Values from experiment

Researchers measured Bi4Ti3O12 (Aurivillius layered perovskite, along a) and found that its spontaneous polarisation is 50 μC/cm².
When YMnO3 (P63cm, hexagonal, approximate, along c) is measured, the spontaneous polarisation is 6 μC/cm².